Reported measurements

Ba2NaOsO6 (Fm-3m, double perovskite) | experimental | saturation moment per atom 0.02 μB
La0.5Sr1.5CoO4 (K2NiF4 type, extrapolated to 0 K) | experimental | saturation moment per atom 0.071 μB
BaZnFe17O27 (P63/mmc, W-type hexagonal ferrite, 0 K) | experimental | saturation moment per atom 0.667 μB
CrTe (P63/mmc, B8_1 (NiAs type), given as 2S from magnetization) | experimental | saturation moment per atom 1.2 μB
LaMn2Si2 (I4/mmm, powder, ThCr2Si2 type, at 20 kOe, 4.2 K) | experimental | saturation moment per atom 0.616 μB
Y(Co0.84Al0.16)2 | experimental | saturation moment per atom 0.0728 μB
Ni (Fm-3m, fcc, 0 K) | experimental | saturation moment per atom 0.62 μB
Ti0.97Co0.03O2 (film, anatase, oxygen-plasma-assisted MBE film) | experimental | saturation moment per atom 0.0125 μB
CuFe2O4 (inverse spinel, 0 K) | experimental | saturation moment per atom 0.186 μB
ErFe0.925Co0.925V0.15H3.6 (Fd-3m, MgCu2 type, at 6 T, 3 K) | experimental | saturation moment per atom 0.765 μB
GdCo2B2 | experimental | saturation moment per atom 1.28 μB
Y3Fe27.2Cr1.8H3.8 (C2/m, powder, 4.2 K) | experimental | saturation moment per atom 1.2 μB
Co2FeAl (Pm-3m, polycrystal, B2, Fe/Al disordered, quenched, 4.2 K) | experimental | saturation moment per atom 1.29 μB
Gd2Fe17 | experimental | saturation moment per atom 1.12 μB
Fe0.722Mn0.034Al0.244 (disordered, disordered alloy) | experimental | saturation moment per atom 1.37 μB
Y3Fe27.4V1.6 (C2/m, powder, 298 K) | experimental | saturation moment per atom 1.21 μB